formula & method & unit cell \\
\hline
Yb2PdGe6 (powder, oS72, grown from In flux) & experiment & a = 8.15 Å, b = 7.99 Å, c = 21.85 Å \\
KIO4 (I41/a, powder, scheelite, 353 K) & experiment & a = 5.74 Å, c = 12.66 Å \\
CaAl12O19 & experiment & a = 5.55 Å, c = 21.87 Å \\
RbNbWO6 (powder, tetragonal pyrochlore-type, 298 K) & experiment & a = 10.36 Å, c = 10.38 Å \\
Ni3Pb2S2 (rhombohedral (shandite)) & experiment & a = 5.59 Å \\
Al60.3Cu30Fe9.7 (P2 pentagonal quasicrystal, period along fivefold axis, along c) & experiment & c = 84.49 Å \\
YAlO3 (perovskite, pseudocubic one-formula cell) & experiment & a = 3.68 Å \\
(Sn0.77Bi0.23Se)1.150VSe2 (film, misfit layer, Sn1-xBixSe sublattice) & experiment & a = 6 Å \\
Zr & experiment & a = 3.22 Å \\
Mg7(SiO4)3F2 (humite) & experiment & a = 4.74 Å, b = 10.24 Å, c = 20.72 Å \\
HfC (face-centered cubic) & experiment & a = 4.64 Å \\
Be2BO3(OH) (hambergite) & experiment & a = 9.75 Å, b = 12.23 Å, c = 4.43 Å \\
Nb2PC (P63/mmc) & experiment & a = 3.28 Å, c = 11.5 Å \\
YbCl2 (orthorhombic) & experiment & b = 6.68 Å, c = 6.91 Å \\
TmS (Fm-3m, NaCl type, 298 K) & experiment & a = 5.41 Å \\
NiS (P63/mmc, β, B8) & experiment & a = 3.42 Å, c = 5.3 Å \\
La (Fm-3m, β, fcc, phase stable above 613 K) & experiment & a = 5.3 Å \\
Ca2SiO4(Ca3(PO4)2)0.05 & experiment & a = 6.77 Å, b = 5.52 Å, c = 9.3 Å \\
PdS (P42/m, tetragonal) & experiment & a = 6.43 Å, c = 6.61 Å \\
Ta2O5 (film, orthorhombic) & experiment & a = 6.22 Å, b = 39.85 Å, c = 3.86 Å \\
HoP (Fm-3m, NaCl type) & experiment & a = 5.62 Å \\
Na6Pb3(PS4)4 (α, trigonal) & experiment & a = 19.45 Å, c = 6.17 Å \\
MgV3O8 (orthorhombic) & experiment & a = 14.28 Å, b = 8.4 Å, c = 9.86 Å \\
In2Se3 (P63/mmc) & experiment & a = 4.03 Å, c = 19.23 Å \\